{"formula": "Li2CO3 (monoclinic)", "source": "measured", "unit cell": "a = 8.359 Å, b = 4.972 Å, c = 6.197 Å"}
{"formula": "Nb0.4Tc0.6 (Im-3m, bcc)", "source": "measured", "unit cell": "a = 3.159 Å"}
{"formula": "Cs2LiTbCl6 (Fm-3m, elpasolite (cubic K2NaAlF6 type))", "source": "measured", "unit cell": "a = 10.504 Å"}
{"formula": "Zn(UO2)3(MoO4)4(H2O)8", "source": "measured", "unit cell": "a = 17.056 Å, b = 13.786 Å, c = 10.919 Å"}